## Al2PO4(OH)3 (augelite)
Measured results
unit cell: b = 7.988 Å

## La2(SO4)3(H2O)9 (P63/m, hexagonal)
Measured results
unit cell: a = 10.98 Å, c = 8.13 Å

## Mn2Sm8(SiO4)6O2 (P63/m, apatite)
Measured results
unit cell: a = 9.42 Å, c = 6.85 Å

## TiCl3 (R-3, α)
Measured results
unit cell: a = 6.122 Å, c = 17.5 Å

## PrCo12B6 (R-3m, SrNi12B6 type, 298 K)
Measured results
unit cell: c = 7.483 Å

## NbC0.73 (δ (fcc carbide))
Measured results
unit cell: a = 4.439 Å

## Ca4.25Fe0.75(PO4)3F (apatite)
Measured results
unit cell: a = 9.318 Å, c = 6.833 Å

## NdTa7O19 (P-6c2)
Measured results
unit cell: a = 6.223 Å, c = 19.939 Å

## CaSO4(H2O)0.5 (hemihydrate, monoclinic)
Measured results
unit cell: a = 6.93 Å, b = 12.062 Å, c = 12.66 Å

## LiZn0.5Ge1.5O4 (spinel)
Measured results
unit cell: a = 8.213 Å

## PbSiO3 (alamosite)
Measured results
unit cell: a = 12.247 Å, b = 7.059 Å, c = 11.236 Å

## Mn2CrO4 (tetragonally distorted spinel)
Measured results
unit cell: c = 8.75 Å

## Nd2SnS5 (orthorhombic, axis setting with a > b)
Measured results
unit cell: a = 11.15 Å, b = 7.78 Å, c = 3.92 Å

## YbCo1.8Ga1.2 (P63/mmc, CeNi3 type)
Measured results
unit cell: a = 5.075 Å, c = 16.21 Å

## NiFe2O4 (Fd-3m, spinel, bulk)
Measured results
unit cell: a = 8.34 Å

## PbAlF3(OH)2 (artroeite)
Measured results
unit cell: a = 6.259 Å, b = 6.791 Å, c = 5.053 Å